Values from experiment

| compound | density [g/cm³], experimental |
|---|---|
| CoK2(SO4)2(H2O)6 | 2.2 |
| Cu (printed as specific gravity) | 9 |